Values from experiment

As measured, Fe0.985Ni0.015 (61Ni, relative to 15% Cr/Ni alloy, for Ni, 80 K) is found to have an isomer shift of 0.1 mm/s.
As measured, SmZn (relative to 149Eu in EuF3 source, for Sm) is found to have an isomer shift of 0.13 mm/s.
As measured, NH4SnBr3(H2O) (relative to BaSnO3 source at room temperature, for Sn, 80 K) is found to have an isomer shift of 3.92 mm/s.
Ba0.1La0.9CoO3 (relative to Fe metal; low-energy line, low-spin trivalent and tetravalent sites, for Fe, 295 K) was studied experimentally, and its isomer shift equals 0.21 mm/s.
As measured, CuFe2O4 (tetragonal, against 310 stainless steel, tetrahedral A site, for Fe) is found to have an isomer shift of 0.41 mm/s.
As measured, FeS (powder, troilite, relative to alpha-Fe at 295 K; in Mbale L5 chondrite, for Fe, 295 K) is found to have an isomer shift of 0.768 mm/s.
As measured, FeCl3 (against sodium nitroprusside, for Fe, 80 K) is found to have an isomer shift of 0.76 mm/s.
As measured, Fe3O4 (Fd-3m, inverse spinel, B-site Fe2.5+, relative to metallic Fe at room temperature, for Fe, 298 K) is found to have an isomer shift of 0.65 mm/s.
SrFe12O19 (powder, hexagonal ferrite, against 57Fe in Rh; octahedral 2a site, for Fe, 298 K) was studied experimentally, and its isomer shift equals 0.2 mm/s.
As measured, (NH4)2FeF5 (α, relative to metallic iron at 300 K, for Fe, 77 K) is found to have an isomer shift of 0.536 mm/s.
YFeO3 (relative to Fe metal, for Fe, 4.2 K) was studied experimentally, and its isomer shift equals 0.5 mm/s.
As measured, BaFe12O19 (hexaferrite, 4f1 site, relative to alpha-Fe, for Fe, 80 K) is found to have an isomer shift of 0.36 mm/s.
SrSn2O(OH)4 (relative to alpha-Sn, for Sn) was studied experimentally, and its isomer shift equals 0.45 mm/s.
As measured, FeOOH (powder, goethite, against alpha-Fe at room temperature; mineral in coal, gamma-irradiated 284 Gy, for Fe, 90 K) is found to have an isomer shift of 0.47 mm/s.
FeN0.102 (Fm-3m, austenite, vs alpha-Fe at room temperature; Fe with one nearest N, none in second shell (ordered-model fit), for Fe) was studied experimentally, and its isomer shift equals 0.2 mm/s.
As measured, AuSb2 (relative to 197Au in Pt source, for Au) is found to have an isomer shift of 2.29 mm/s.
As measured, Fe2O3 (α, relative to Fe metal, for Fe, 293 K) is found to have an isomer shift of 0.36 mm/s.
MnFe2O4 (Fd-3m, spinel, A site, bulk, relative to natural iron, for Fe) was studied experimentally, and its isomer shift equals 0.4 mm/s.
Ru(NH3)6Cl2 (relative to Ru metal, for Ru) was studied experimentally, and its isomer shift equals -0.72 mm/s.
NdFe4B4 (R1+eFe4B4 tetragonal (eta phase), relative to iron at room temperature; approximate formula, slight rare-earth excess, for Fe, 300 K) was studied experimentally, and its isomer shift equals 0.026 mm/s.
Fe75P15C10 (amorphous, average, relative to pure iron, for Fe, 298 K) was studied experimentally, and its isomer shift equals 0.22 mm/s.
LiFeNi3TeO8 (spinel, relative to 125Sb in Cu, for Te, 240 K) was studied experimentally, and its isomer shift equals -1.09 mm/s.
Cs2(AuBr2)(AuI4) (powder, Au(I) site; reference stated as -1.276 mm/s shift relative to alpha-Fe, for Au, 16 K) was studied experimentally, and its isomer shift equals 0.92 mm/s.
As measured, Be3Al2Si6O18 (P6/mcc, powder, beryl (emerald), against alpha-Fe; dilute Fe2+ impurity at Al site, natural Bahia emerald, for Fe, 298 K) is found to have an isomer shift of 1.11 mm/s.
As measured, Fe3O4 (powder, magnetite, spinel, against alpha-Fe, A site, prepared from ferrous chloride, for Fe) is found to have an isomer shift of 0.29 mm/s.
As measured, Fe2(PO4)O (Pnma, α, Fe(III) site, relative to α-iron, for Fe, 220.5 K) is found to have an isomer shift of 0.487 mm/s.
As measured, Fe2.49Mg0.27O4 (powder, maghemite, relative to alpha-Fe, tetrahedral A site, for Fe, 20 K) is found to have an isomer shift of 0.412 mm/s.
As measured, K2FeO4 (relative to alpha-Fe, for Fe, 298 K) is found to have an isomer shift of -0.89 mm/s.
Eu0.4Gd0.6FeO3 (against Eu2O3, for Eu, 298 K) was studied experimentally, and its isomer shift equals -0.27 mm/s.
As measured, (NO)2SnF6 (relative to β-Sn, for Sn) is found to have an isomer shift of -3 mm/s.
As measured, Mg0.44Fe0.20Ca0.36SiO3 (augite, against metallic iron, Fe2+ at M2 site, heated at 1000 C, for Fe, 77 K) is found to have an isomer shift of 1.26 mm/s.
As measured, Gd2Fe14C (relative to alpha-Fe, 16k1 site, for Fe, 4.2 K) is found to have an isomer shift of 0.15 mm/s.